GaAs (F-43m, zincblende, 298.15 K) by measurement -> heat capacity 46.9 J/(mol K)